Measured properties

| composition | band gap [eV], measured |
|---|---|
| GaSe (2H, indirect) | 2.1 |
| MgO (Fm-3m, halite, approximate) | 7.3 |
| NiO | 4.2 |
| CuInS2 (A exciton energy plus exciton binding energy, In-rich p-type, photoluminescence, 4.2 K) | 1.55 |
| RbGaGeSe4 (orthorhombic) | 2.18 |
| CdS (P63mc, wurtzite, direct) | 2.58 |
| NaTaO3 (powder, La-doped) | 4.1 |
| Si (diamond) | 1.17 |